- Os (4s1/2, for Os): core-level binding energy (measured) 655 eV
- Pt (3d3/2, for Pt): core-level binding energy (measured) 2202 eV